Q: What refractive index has been measured for Na2B4O7(H2O)10 (monoclinic, greatest principal value)?
A: 1.472.

Q: What refractive index has been measured for MgCl2 (298 K)?
A: 1.59.

Q: What refractive index has been measured for Pb4Cu(SO4)(OH)8 (P21/c, at 589 nm, elyite, least principal value)?
A: 1.99.

Q: What refractive index has been measured for Ca7(PO4)2(SiO4)2 (at 589 nm, greatest principal value)?
A: 1.661.